Values from experiment

composition	bond length (measured) [Å]
BaTi0.9Zr0.1O3 (ceramic, tetragonal, shorter of two Ba-O distances, for Ba-O)	2.827